Experimental results

[lab-measured] Mg (polycrystal, 99.9% purity): Vickers hardness = 28.9 kgf/mm²
[lab-measured] Cr2N: Vickers hardness = 1100 kgf/mm²
[lab-measured] Mo0.952Pt0.048 (77 K): Vickers hardness = 830 kgf/mm²
[lab-measured] Np (polycrystal, cast, 99.1% pure): Vickers hardness = 355 kgf/mm²
[lab-measured] Ti (polycrystal, commercially pure, as made by laser engineered net shaping): Vickers hardness = 345.5 kgf/mm²
[lab-measured] W (approximate value): Vickers hardness = 400 kgf/mm²
[lab-measured] Re (P63/mmc, hcp): Vickers hardness = 150 kgf/mm²
[lab-measured] VB2: Vickers hardness = 2150 kgf/mm²
[lab-measured] Au (film, electrodeposited from acid solution, 99.99% pure): Vickers hardness = 85 kgf/mm²
[lab-measured] Zr (polycrystal, plasma e-beam melted ingot; 827 ppm O, 9.6 ppm H): Vickers hardness = 162 kgf/mm²
[lab-measured] Rh (99.6% pure, vacuum annealed at 1600 C, 873 K): Vickers hardness = 81 kgf/mm²
[lab-measured] Cr2O3 (film, plasma-sprayed coating, some porosity, 0.2 kgf load): Vickers hardness = 1894 kgf/mm²
[lab-measured] TaC (microhardness): Vickers hardness = 1700 kgf/mm²
[lab-measured] UN: Vickers hardness = 455 kgf/mm²
[lab-measured] Ca5(PO4)3F (apatite): Vickers hardness = 659 kgf/mm²
[lab-measured] Fe2O3 (maghemite): Vickers hardness = 946 kgf/mm²
[lab-measured] Fe3S4 (greigite, natural mineral): Vickers hardness = 312 kgf/mm²
[lab-measured] Ti (polycrystal, commercial purity (JIS grade 2, TP340)): Vickers hardness = 140 kgf/mm²
[lab-measured] K2Si2O5 (amorphous, glass, 6000 g load): Vickers hardness = 336 kgf/mm²
[lab-measured] Cr2B (Fddd, Mg2Cu type): Vickers hardness = 1350 kgf/mm²
[lab-measured] Fe80B20 (amorphous): Vickers hardness = 1100 kgf/mm²
[lab-measured] Ba8Cd6.5Ge39.1 (Pm-3n, clathrate-I): Vickers hardness = 510 kgf/mm²
[lab-measured] SiO2 (quartz): Vickers hardness = 1103 kgf/mm²
[lab-measured] Pd0.953Ru0.047 (fully annealed at 1000 C, quenched, 298 K): Vickers hardness = 90 kgf/mm²